Experimental results

AlF3 (η (pyrochlore), F 1s, main component, charge reference C 1s 285 eV, for F) | experimental | core-level binding energy 688.4 eV
WC (1s, carbide phase in WC-10Co-4Cr coating, for C) | experimental | core-level binding energy 283 eV
Ge (3d5/2, relative to valence band top, for Ge) | experimental | core-level binding energy 29.3 eV
Cu (3s, relative to Fermi level, for Cu) | experimental | core-level binding energy 122.9 eV
LaMnO3 (powder, perovskite, Mn 2p3/2, deconvoluted Mn3+ component, for Mn) | experimental | core-level binding energy 641.6 eV
CaTiO3 (2p3/2, for Ti) | experimental | core-level binding energy 458.6 eV
Si (polycrystal, Si 2p, elemental Si under native oxide, referenced to C 1s at 284.6 eV, for Si) | experimental | core-level binding energy 99.1 eV
Fe(OH)3 (O 1s, average of database entries, for O) | experimental | core-level binding energy 531.3 eV